## Ni (298.16 K)
Experimental results
standard entropy: 7.137 cal/(mol K)

## AgSCN (298 K)
Experimental results
standard entropy: 31.3 cal/(mol K)

## Na2SO4 (V, orthorhombic, 298.15 K)
Experimental results
standard entropy: 35.75 cal/(mol K)

## UO3 (probably form III, 298.1 K)
Experimental results
standard entropy: 23.57 cal/(mol K)

## Rb (bcc)
Experimental results
standard entropy: 18.22 cal/(mol K)

## FePO4(H2O)2 (strengite, 298 K)
Experimental results
standard entropy: 40.9 cal/(mol K)

## La2(SO4)3 (298 K)
Experimental results
standard entropy: 67 cal/(mol K)

## U3O8 (α, orthorhombic, 298 K)
Experimental results
standard entropy: 67.54 cal/(mol K)

## AsS (realgar, 298 K)
Experimental results
standard entropy: 15.18 cal/(mol K)

## UB4 (298 K)
Experimental results
standard entropy: 17 cal/(mol K)

## SiO2 (amorphous, vitreous, 298 K)
Experimental results
standard entropy: 11.2 cal/(mol K)

## SiO2 (quartz II, 298 K)
Experimental results
standard entropy: 10 cal/(mol K)

## Pu (298.15 K)
Experimental results
standard entropy: 13.42 cal/(mol K)

## Ca2Al2SiO7 (gehlenite, 298 K)
Experimental results
standard entropy: 52.9 cal/(mol K)

## TiN (S298 - S0, without zero-point entropy, 298 K)
Experimental results
standard entropy: 7.24 cal/(mol K)

## AgCl (298 K)
Experimental results
standard entropy: 22.5 cal/(mol K)

## SiO2 (low-quartz, 298 K)
Experimental results
standard entropy: 9.88 cal/(mol K)

## CaSO4 (Cmcm, anhydrite, 298 K)
Experimental results
standard entropy: 25.5 cal/(mol K)

## CsBr (298 K)
Experimental results
standard entropy: 27.02 cal/(mol K)

## NH4ClO4 (solid, 298 K)
Experimental results
standard entropy: 44.5 cal/(mol K)

## HgCl (calomel, 298.15 K)
Experimental results
standard entropy: 23.08 cal/(mol K)

## TaC (298 K)
Experimental results
standard entropy: 10.1 cal/(mol K)

## MnSi (B20, 298 K)
Experimental results
standard entropy: 11.1 cal/(mol K)

## BeO (bromellite, 298 K)
Experimental results
standard entropy: 3.37 cal/(mol K)

## La2Te3 (298 K)
Experimental results
standard entropy: 53.36 cal/(mol K)

## NiCl2 (298.16 K)
Experimental results
standard entropy: 23.334 cal/(mol K)

## KBr (298.15 K)
Experimental results
standard entropy: 23.1 cal/(mol K)

## AlOCl (298 K)
Experimental results
standard entropy: 13 cal/(mol K)

## NbCr2 (298 K)
Experimental results
standard entropy: 20 cal/(mol K)

## MnSi1.7 (298 K)
Experimental results
standard entropy: 13.425 cal/(mol K)

## P4S3 (298 K)
Experimental results
standard entropy: 48.6 cal/(mol K)

## Dy (hcp, 298 K)
Experimental results
standard entropy: 17.9 cal/(mol K)